Laboratory data

## CuTlSe2
Measured results
microindentation hardness: 90 kgf/mm²

## TiB2 (50 g load, 293 K)
Measured results
microindentation hardness: 3480 kgf/mm²